Experimental results

- YBa2Cu3O7 (approximate value, nominal oxygen content, 298 K): heat capacity (measured) 290 J/(mol K)
- Be (sintered, 293 K): heat capacity (measured) 16.04 J/(mol K)
- GaSb (298 K): heat capacity (measured) 49.35 J/(mol K)
- Al2SiO5 (sillimanite, 298 K): heat capacity (measured) 122.2 J/(mol K)
- FeSi (298.15 K): heat capacity (measured) 45.16 J/(mol K)
- CaWO4 (tetragonal): heat capacity (measured) 110 J/(mol K)
- Ru (mean over 0-100 C, 273 to 373 K): heat capacity (measured) 25.3 J/(mol K)
- NH4F (solid, 298 K): heat capacity (measured) 65.27 J/(mol K)
- CoF2 (P42/mnm, rutile, 298 K): heat capacity (measured) 68.78 J/(mol K)
- Mg (mean over range, 273 to 373 K): heat capacity (measured) 25.3 J/(mol K)
- NbO (298 K): heat capacity (measured) 41.29 J/(mol K)
- Fe1.04Se (β, 298.15 K): heat capacity (measured) 57.1 J/(mol K)
- NaCl (rock salt, mean over range, 273 to 373 K): heat capacity (measured) 51.4 J/(mol K)
- LiOH(H2O) (298 K): heat capacity (measured) 79.5 J/(mol K)
- (NH4)2HPO4 (298 K): heat capacity (measured) 182 J/(mol K)
- Bi (mean over temperature range, 295 to 373 K): heat capacity (measured) 26.5 J/(mol K)
- Mg9Si4O16(OH)2 (clinohumite, 298 K): heat capacity (measured) 549.2 J/(mol K)
- Si (298 K): heat capacity (measured) 19.87 J/(mol K)
- P (red, triclinic, 298.15 K): heat capacity (measured) 21.21 J/(mol K)
- Zn (Regnault 1840s value): heat capacity (measured) 26.14 J/(mol K)
- Cs (bcc): heat capacity (measured) 32.21 J/(mol K)
- ZnBr2 (298 K): heat capacity (measured) 65.69 J/(mol K)
- V (293 K): heat capacity (measured) 25.3 J/(mol K)
- Al2O3 (298 K): heat capacity (measured) 85.5 J/(mol K)
- AlBr3 (298 K): heat capacity (measured) 101 J/(mol K)
- NiTe (288 to 373 K): heat capacity (measured) 52.2 J/(mol K)
- I2 (Cmce, A14 (orthorhombic), 298 K): heat capacity (measured) 54.44 J/(mol K)
- TaC (Fm-3m, B1, stoichiometric, 300 K): heat capacity (measured) 36.85 J/(mol K)
- ScN (298.15 K): heat capacity (measured) 37.1 J/(mol K)
- NaAlSi2O6 (jadeite, from refitted Cp equation, 298 K): heat capacity (measured) 159.9 J/(mol K)
- Zr (hexagonal, 293 K): heat capacity (measured) 25.4 J/(mol K)
- Mg (from polynomial fit to data, 298.15 K): heat capacity (measured) 24.875 J/(mol K)